Laboratory data

Experiments find that NiO (film, 5 monolayer (100) film on MgO(100)) has a Néel temperature of 295 K.
Experiments find that CeCoGe2.1Si0.9 (I4mm, BaNiSn3 type) has a Néel temperature of 3.9 K.
Experiment gives Yb2O3 a Néel temperature of 2.5 K.
Experiments find that NiWO4 (wolframite) has a Néel temperature of 67 K.
Experiment gives Bi0.7K0.3Ti0.6Fe0.36Co0.04O3 (relaxor with Bi(Fe,Co)O3-rich magnetic clusters) a Néel temperature of 670 K.
Experiments find that Nd0.47Sr0.53MnO3 (film, ferromagnetic to antiferromagnetic transition on cooling) has a Néel temperature of 200 K.
Experiment gives TmMn0.5Fe0.5O3 (P63cm, powder, hexagonal) a Néel temperature of 105 K.
Experiment gives DyPtSn a Néel temperature of 8 K.
Experiments find that Ca2MnO4 (K2NiF4 type, weak ferromagnetism appears at ordering) has a Néel temperature of 114 K.
Experiments find that CoF3 (rhombohedral VF3 type) has a Néel temperature of 460 K.
Experiment gives NdRhIn5 a Néel temperature of 12 K.
Experiments find that TmNi2B2C (body-centred tetragonal) has a Néel temperature of 1.5 K.
Experiments find that LaSr2Mn2O7 (I4/mmm, CE-type antiferromagnetic order in coexisting charge-ordered regions) has a Néel temperature of 145 K.
Experiments find that PuO1.52 has a Néel temperature of 16 K.
Experiment gives GdCu6Al6 (I4/mmm, ThMn12 type) a Néel temperature of 21 K.
Experiments find that GdAs has a Néel temperature of 19 K.
Experiments find that YMn2O5 (onset of incommensurate order) has a Néel temperature of 45 K.
Experiments find that Ce (cubic sites) has a Néel temperature of 12 K.
Experiment gives UN (NaCl type) a Néel temperature of 53 K.
Experiment gives PrBa2Cu3O7 (Cu-O plane sites, for Cu) a Néel temperature of 270 K.
Experiments find that UPt3 (hexagonal, approximate, small-moment state) has a Néel temperature of 6 K.
Experiment gives TmFeO3 (orthoferrite) a Néel temperature of 632 K.
Experiments find that EuTe (Fm-3m, rock-salt) has a Néel temperature of 9 K.
Experiment gives DyRhIn5 (P4/mmm, HoCoGa5 type, ordering of c-axis moment component) a Néel temperature of 28 K.
Experiments find that EuTe (Fm-3m, NaCl structure) has a Néel temperature of 9.6 K.
Experiment gives Ni(IO3)2(H2O)2 (Pbca, β) a Néel temperature of 3.1 K.
Experiments find that TlCr3Se5 (powder) has a Néel temperature of 55 K.
Experiment gives Mn1.07Ni0.93 a Néel temperature of 1010 K.
Experiment gives YBa2Cu3O6.35 (plane Cu2 ordering) a Néel temperature of 405 K.
Experiment gives YCrO3 (canted, weak ferromagnetism along c) a Néel temperature of 141 K.
Experiments find that Cr3Se4 (ordered NiAs type) has a Néel temperature of 80 K.
Experiments find that Cr2O3 has a Néel temperature of 308 K.